{"formula": "Al", "source": "measured", "bulk plasmon energy [eV]": 15}
{"formula": "Al (film, 22 keV electrons)", "source": "measured", "bulk plasmon energy [eV]": 15}
{"formula": "Se (crystalline)", "source": "measured", "bulk plasmon energy [eV]": 17}
{"formula": "YBa2Cu3O7 (low-energy charge-carrier plasmon, at zero momentum transfer, in the basal plane)", "source": "measured", "bulk plasmon energy [eV]": 1.4}
{"formula": "Si", "source": "measured", "bulk plasmon energy [eV]": 17}
{"formula": "W (lowest of three volume plasmons)", "source": "measured", "bulk plasmon energy [eV]": 10}
{"formula": "As (amorphous, maximum of Im(-1/eps) from optical data)", "source": "measured", "bulk plasmon energy [eV]": 18}
{"formula": "Sn", "source": "measured", "bulk plasmon energy [eV]": 14}
{"formula": "PbSe", "source": "measured", "bulk plasmon energy [eV]": 16}
{"formula": "Ag (polycrystal, volume loss, shifted by interband transitions)", "source": "measured", "bulk plasmon energy [eV]": 3.8}
{"formula": "GaN", "source": "measured", "bulk plasmon energy [eV]": 20}
{"formula": "Mg (film)", "source": "measured", "bulk plasmon energy [eV]": 11}
{"formula": "Ba", "source": "measured", "bulk plasmon energy [eV]": 6.5}
{"formula": "MnCl2", "source": "measured", "bulk plasmon energy [eV]": 16}
{"formula": "AlN (film)", "source": "measured", "bulk plasmon energy [eV]": 21}
{"formula": "Al (plasma radiation peak under electron bombardment, not energy loss)", "source": "measured", "bulk plasmon energy [eV]": 15}
{"formula": "SrF2 (F 2p valence band plasmon)", "source": "measured", "bulk plasmon energy [eV]": 17}
{"formula": "Ag (mixed d- and conduction-electron resonance)", "source": "measured", "bulk plasmon energy [eV]": 4}
{"formula": "Si (amorphous, film, evaporated at room temperature)", "source": "measured", "bulk plasmon energy [eV]": 16}
{"formula": "Ti (main loss peak position at 2 keV primary energy)", "source": "measured", "bulk plasmon energy [eV]": 17}
{"formula": "Si (50 keV electrons, about 1000 A thick crystal)", "source": "measured", "bulk plasmon energy [eV]": 17}
{"formula": "Ag", "source": "measured", "bulk plasmon energy [eV]": 3.8}
{"formula": "HfS2 (all 16 valence electrons, q perpendicular to c, in the basal plane)", "source": "measured", "bulk plasmon energy [eV]": 21}